Measured properties

Experiment gives GaP (acceptor, Ga site, for Cd) a defect level above the valence band of 96.5 meV.
Experiments find that Ge (Cu2- level, for Cu, 20 to 300 K) has a defect level above the valence band of 410 meV.
Experiment gives GaP (acceptor, Cu3+ (d8), for Cu) a defect level above the valence band of 540 meV.
Experiments find that Ge (substitutional acceptor, for Al) has a defect level above the valence band of 11.15 meV.
Experiments find that SiC (F-43m, 3C, acceptor, for Al, 298 K) has a defect level above the valence band of 250 meV.
Experiment gives In0.53Ga0.47As (acceptor, for Mn) a defect level above the valence band of 52.5 meV.
Experiments find that GaN (film, acceptor, Ca-implanted, annealed 1150 °C, for Ca) has a defect level above the valence band of 169 meV.
Experiment gives SiC (F-43m, β, acceptor, for Al) a defect level above the valence band of 200 meV.
Experiments find that GaP (acceptor, Ga site, for Mg) has a defect level above the valence band of 59.9 meV.
Experiment gives Al0.21Ga0.79As (acceptor, for Si) a defect level above the valence band of 53 meV.
Experiment gives SiC (P63mc, 6H, acceptor, h site, for B) a defect level above the valence band of 360 meV.
Experiments find that Ge (acceptor, 0/-, substitutional, for Tl) has a defect level above the valence band of 13.5 meV.
Experiment gives GaAs (acceptor, 1S ground state, for Si) a defect level above the valence band of 34.5 meV.
Experiments find that GaN (acceptor, optical ionization energy, for Be) has a defect level above the valence band of 250 meV.
Experiment gives SiC (acceptor, activation energy at low doping, for Al) a defect level above the valence band of 250 meV.
Experiments find that GaAs (film, shallow acceptor, MBE-grown, for Be) has a defect level above the valence band of 30 meV.
Experiments find that Ge (substitutional acceptor, 0/-, for Tl) has a defect level above the valence band of 13.5 meV.
Experiments find that Ge (substitutional acceptor, for Ga) has a defect level above the valence band of 11.32 meV.
Experiments find that Ge (acceptor, substitutional, for Cu) has a defect level above the valence band of 43 meV.
Experiments find that Al0.3Ga0.7As (acceptor, approximate, for C) has a defect level above the valence band of 25 meV.
Experiments find that Si (acceptor, ground state, for Al) has a defect level above the valence band of 70 meV.
Experiments find that ZnSe (acceptor activation energy, MOVPE-grown, for Sb) has a defect level above the valence band of 55 meV.
Experiments find that SiC (P63mc, 6H, acceptor, k2 site, tentative assignment, for Al, 150 to 320 K) has a defect level above the valence band of 290 meV.
Experiments find that GaAs (acceptor, bulk, approximate, for Be) has a defect level above the valence band of 28 meV.
Experiment gives GaAs (acceptor, As site, optical binding energy, for C) a defect level above the valence band of 26 meV.
Experiment gives GaN (film, acceptor, In-Mg codoped, fitted to hole concentration, for Mg) a defect level above the valence band of 160 meV.
Experiments find that TiO2 (acceptor, N 2p states, for N) has a defect level above the valence band of 750 meV.
Experiments find that InSb (acceptor, for Cd, 4.5 K) has a defect level above the valence band of 9.86 meV.
Experiment gives SiC (P63mc, 6H, acceptor, for Be, 280 to 420 K) a defect level above the valence band of 320 meV.
Experiments find that GaN (film, acceptor; from conduction band-to-acceptor peak, for Mg, 60 K) has a defect level above the valence band of 224 meV.
Experiment gives InP (acceptor, for Zn) a defect level above the valence band of 46.6 meV.
Experiments find that Si (acceptor, for Ga) has a defect level above the valence band of 74.05 meV.